Experimental results

Ca2SiO4 (congruent, approximate) by measurement -> melting point 2130 °C
Ti2P by measurement -> melting point 1950 °C
Al2I6 by measurement -> melting point 190.9 °C
Na2B4O7(H2O)10 (borax, loss of 8 H2O listed at 60 C) by measurement -> melting point 75 °C
Be by measurement -> melting point 1282 °C
ThC by measurement -> melting point 2500 °C
Pt2Si by measurement -> melting point 1090 °C
S (β) by measurement -> melting point 114.6 °C
TiCl4(POCl3)2 by measurement -> melting point 105 °C
Be3N2 by measurement -> melting point 2205 °C
Zn3Ag by measurement -> melting point 635 °C
Zn by measurement -> melting point 418.2 °C